Laboratory data

formula	electronic permittivity (measured)
RbBr (Fm-3m, rock-salt, square of optical refractive index)	2.3
CsBr	2.8